According to lab measurements, Al2O3 (ceramic, α, 99.5% pure, about 0% porosity, 17 um grains) has a Young's modulus of 372 GPa.
In the laboratory, SiO2 (film, wet thermal oxide) shows a Young's modulus of 57 GPa.